{"formula": "EuF3 (Pnma, orthorhombic, 298.15 K)", "source": "lab-measured", "standard entropy [J/(mol K)]": 107}
{"formula": "Sr3(AsO4)2 (298 K)", "source": "lab-measured", "standard entropy [J/(mol K)]": 255}